Measured properties

composition	unit cell (measured)
Hg (R-3m, solid mercury, hexagonal axes, below melting point)	a = 3.46 Å, c = 6.71 Å
Na2MoO4 (P63/mmc, Mod. 3, hexagonal)	a = 5.93 Å, c = 7.55 Å
MnLi2(PO3)4 (Pmcn setting)	a = 9.25 Å, b = 10.09 Å, c = 9.4 Å
LaGe (FeB type)	a = 8.49 Å
NaAl11O17 (β-alumina, approximate, idealised formula of non-stoichiometric phase)	c = 22.7 Å
SrLaAlO4 (film, 40 nm strained film on SrTiO3)	c = 12.72 Å
LiNbO3 (R3c, 298 K)	a = 5.15 Å
RbTiOPO4	a = 12.98 Å
ErFe(CN)6(H2O)4 (orthorhombic)	a = 7.32 Å, b = 12.76 Å, c = 13.56 Å
ZnMn2O4 (I41/amd, hetaerolite)	a = 5.72 Å
CeO2	a = 5.41 Å
AlPO4 (hexagonal)	a = 4.94 Å, c = 10.96 Å